formula	unit cell (experimental)
YBa2Cu3O6.65 (film, c-oriented on MgO, oxygen content inferred from c)	c = 11.74 Å
GdCo4.75Al0.25	a = 5 Å, c = 3.99 Å
Bi2Ca6Sr2(PO4)6O2 (P63/m, apatite)	a = 9.534 Å, c = 7.032 Å
LiIO3 (P63, α, 298 K)	a = 5.482 Å, c = 5.171 Å